Measured properties

| formula | bulk modulus [GPa], measured |
|---|---|
| TiO2 (P42/mnm, rutile, K' assumed 7) | 216 |
| Al | 82 |
| Pb0.2832Tl0.7168 (300 K) | 39 |
| SrO | 89 |
| EuO (Fm-3m, halite) | 97 |
| MnSnO3 (powder, perovskite structure, isothermal, zero-pressure value from 7-20 GPa data, derivative assumed 4) | 196 |
| Al | 73 |
| MgO (Fm-3m, rock salt, adiabatic, from single-crystal elastic constants, 298 K) | 163 |